Measured properties

Measurements on SrHfO3 (polycrystal, perovskite, 91% dense) yield a Young's modulus of 220 GPa.
By experiment, one obtains for C (monolayer, graphene, approximate, in the basal plane) a Young's modulus of 1000 GPa.
By experiment, one obtains for Cu (polycrystal, high purity, annealed) a Young's modulus of 117 GPa.
Measurements on C (Fd-3m, diamond, approximate textbook value) yield a Young's modulus of 1200 GPa.
By experiment, one obtains for Si (film, polysilicon, boron-doped, 2-10 um thick) a Young's modulus of 150 GPa.
Measurements on Yb3NbO7 yield a Young's modulus of 200 GPa.
Measurements on Al (polycrystal, Hill average of single-crystal elastic constants, 173.2 K) yield a Young's modulus of 74.6 GPa.
Measurements on ZrB2 (298 K) yield a Young's modulus of 440 GPa.
Measurements on Ir yield a Young's modulus of 524 GPa.
By experiment, one obtains for V (bcc) a Young's modulus of 127.6 GPa.
Measurements on Hf0.44Zr0.44Ti0.12CoSb0.8Sn0.2 (polycrystal, half-Heusler) yield a Young's modulus of 225 GPa.
Measurements on KGd(WO4)2 (Yb-doped, along c) yield a Young's modulus of 94.2 GPa.
By experiment, one obtains for Al2O3 (R-3c, ceramic, α, 99.9% alumina, 293 K) a Young's modulus of 386 GPa.
Measurements on TiAl (γ, tetragonal) yield a Young's modulus of 175.6 GPa.
By experiment, one obtains for Pd77.5Ni6Si16.5 (amorphous, using estimated density, 298 K) a Young's modulus of 89.9 GPa.
Measurements on Al2O3 (whisker) yield a Young's modulus of 414 GPa.
By experiment, one obtains for ZnSe a Young's modulus of 69 GPa.
Measurements on GdB4 yield a Young's modulus of 380 GPa.
Measurements on Be (polycrystal, typical of commercial hot-pressed and sheet grades, 298 K) yield a Young's modulus of 293 GPa.
Measurements on C (graphite, whisker, along its axis) yield a Young's modulus of 690 GPa.
Measurements on Ni (fcc) yield a Young's modulus of 208 GPa.
Measurements on Ti (polycrystal, commercially pure TA2, 473 K) yield a Young's modulus of 88.2 GPa.
Measurements on Al (99.99% pure, annealed) yield a Young's modulus of 69 GPa.
Measurements on Al2O3 (1373 K) yield a Young's modulus of 329 GPa.